What is the energy gap of trieuropium tetrasulfide (Eu₃S₄)? It is about 1.7 eV.

The energy gap of Pb₃P₂S₈ is around 2.4 eV.